composition & method & melting point [°C] \\
\hline
Na2CdCl4 (incongruent) & experiment & 425 \\